| compound | density [g/cm³], lab-measured |
|---|---|
| CaSiO3 (β, wollastonite) | 2.915 |
| PbTiO3 | 7.82 |
| Hg2Br2 (I4/mmm) | 7.51 |
| Au (initial density of shock-test sample) | 19.24 |